Ca2Al3Si4 is a metal, with no bandgap. Ca3Rh4Sn13 is a metal (Eg = 0 eV).